Laboratory data

By experiment, one obtains for Ge (attributed to donor impurity + two vacancies complex, irradiated, for Sb-divacancy complex) a defect level above the valence band of 0.12 eV.
Measurements on GaAs (acceptor, Ga on As site, shallower of two levels, neutron-irradiated, for Ga antisite, 77 K) yield a defect level above the valence band of 0.077 eV.
By experiment, one obtains for GaAs (acceptor, for Li) a defect level above the valence band of 0.23 eV.
Measurements on Si (donor, for Au) yield a defect level above the valence band of 0.33 eV.
Measurements on GaN (acceptor, radiation defect, for Ga vacancy) yield a defect level above the valence band of 1 eV.
By experiment, one obtains for Si (for interstitial carbon-interstitial oxygen pair (CiOi)) a defect level above the valence band of 0.36 eV.
Measurements on Ge (acceptor, low concentration, for In) yield a defect level above the valence band of 0.0112 eV.
By experiment, one obtains for Si (donor, for divacancy) a defect level above the valence band of 0.2 eV.
By experiment, one obtains for Si (double donor, V+ to V2+, for vacancy) a defect level above the valence band of 0.13 eV.
By experiment, one obtains for Si (bistable defect, for Au-Ni pair) a defect level above the valence band of 0.35 eV.
Measurements on Si (triple donor, interstitial, for Sc) yield a defect level above the valence band of 0.2 eV.
Measurements on Si (hole trap, for Fe) yield a defect level above the valence band of 0.32 eV.
Measurements on CuCNS (β, donor impurity band, optical absorption edge, approximate, for excess Cu) yield a defect level above the valence band of 1.3 eV.
Measurements on Si (donor, interstitial Fe, substitutional Al, for Al-Fe pair) yield a defect level above the valence band of 0.19 eV.
By experiment, one obtains for SiC (P63mc, 4H, acceptor, for Al) a defect level above the valence band of 0.2 eV.
Measurements on GaAs (F-43m, zincblende, acceptor, for Zn) yield a defect level above the valence band of 0.0307 eV.
By experiment, one obtains for GaN (P63mc, wurtzite, acceptor, N site, for C) a defect level above the valence band of 0.89 eV.
Measurements on Si (+/0 transition, hole emission activation energy, for carbon-interstitial oxygen-interstitial pair) yield a defect level above the valence band of 0.4 eV.
Measurements on Si (donor, metastable center, single charge, for vacancy) yield a defect level above the valence band of 0.05 eV.
Measurements on GaAs (acceptor, epitaxial material, for Ni) yield a defect level above the valence band of 0.21 eV.
By experiment, one obtains for Ge (acceptor, first level, for Co) a defect level above the valence band of 0.25 eV.
By experiment, one obtains for Si (for Mn) a defect level above the valence band of 0.51 eV.
By experiment, one obtains for Ge (Sb co-doped, for Hg) a defect level above the valence band of 0.09 eV.
Measurements on FeSi2 (β, acceptor, Fe site, heavily doped Fe0.94Mn0.06Si2, for Mn) yield a defect level above the valence band of 0.099 eV.
Measurements on SiC (film, 4H, acceptor, approximate, Al-doped epilayers, for Al) yield a defect level above the valence band of 0.22 eV.
By experiment, one obtains for CdTe (acceptor, Te site, for Sb) a defect level above the valence band of 0.28 eV.
Measurements on Si (acceptor, for Ni) yield a defect level above the valence band of 0.18 eV.
By experiment, one obtains for Si (donor, for Ag) a defect level above the valence band of 0.32 eV.
Measurements on InP (deep acceptor, for Co) yield a defect level above the valence band of 0.32 eV.
By experiment, one obtains for GaP (acceptor, approximate, for Zn) a defect level above the valence band of 0.07 eV.
Measurements on Si (0/+ transition, for vacancy-boron pair) yield a defect level above the valence band of 0.45 eV.
Measurements on Si (donor, interstitial Mn, substitutional Zn, for Mn-Zn pair) yield a defect level above the valence band of 0.18 eV.